[experimental] (NbSe4)10I3 (Peierls (CDW) gap 2Δ, below the Peierls transition, resistivity): band gap = 0.34 eV
[experimental] GaSb (sphalerite): band gap = 0.7 eV
[experimental] SiC (8H, indirect, exciton energy gap (exciton binding energy not added), low temperature, optical absorption and luminescence): band gap = 2.8 eV
[experimental] SnSe2 (P-3m1, CdI2 type, indirect, forbidden transitions, optical absorption edge, 300 K): band gap = 0.97 eV
[experimental] CdS (P63mc, wurtzite, direct, 80 K): band gap = 2.57 eV
[experimental] SnS2 (p-type, halogen-free vapor transport, 5% excess sulfur): band gap = 2.28 eV
[experimental] CdS: band gap = 2.49 eV
[experimental] GaAs (zincblende): band gap = 1.43 eV
[experimental] BaZrO3 (Pm-3m, cubic perovskite): band gap = 5.33 eV
[experimental] CuAlTe2 (approximate): band gap = 2.06 eV
[experimental] BaTiO3 (approximate): band gap = 3.0 eV
[experimental] NaCl: band gap = 8.97 eV
[experimental] C (amorphous, film, diamond-like carbon, pulsed laser deposited, ArF excimer laser): band gap = 2.6 eV
[experimental] CuAlSe2: band gap = 2.71 eV
[experimental] InAs0.9P0.1: band gap = 0.5 eV
[experimental] C (Fd-3m, diamond, indirect, low temperature): band gap = 5.4 eV
[experimental] Bi2Te3 (indirect, optical absorption, 300 K): band gap = 0.13 eV
[experimental] AlAs (indirect, Gamma-X): band gap = 2.23 eV
[experimental] NaI (Fm-3m, NaCl structure): band gap = 6.28 eV
[experimental] PbSe (probably low temperature, magneto-optical): band gap = 0.16 eV
[experimental] GaSb (cubic, direct): band gap = 0.72 eV
[experimental] B (R-3m, beta-rhombohedral, thermal gap from intrinsic conduction, p-type zone-melted crystal, resistivity versus temperature): band gap = 1.35 eV
[experimental] AgInSnSe4 (tetragonal): band gap = 0.94 eV
[experimental] CuGaTe2 (chalcopyrite): band gap = 1.18 eV
[experimental] PbSe (halite, 0 K): band gap = 0.16 eV
[experimental] ZnO (nominal ZnOx contact layer): band gap = 3.25 eV
[experimental] In0.78Ga0.22As (film, undoped, lattice-mismatched film): band gap = 0.5 eV
[experimental] AlAs: band gap = 2.09 eV
[experimental] Hg0.774Cd0.226Te (infrared absorption, 300 K): band gap = 0.2 eV
[experimental] CuInSe2 (direct, n-type, rounded value): band gap = 1.0 eV
[experimental] ZnO (hexagonal, direct, at low temperature): band gap = 3.44 eV
[experimental] SnS (Pnma, indirect, 300 K): band gap = 1.09 eV